V3Ge2 is metallic, so its gap is 0 eV. Cu6GeWSe8's gap is about 1.59 eV.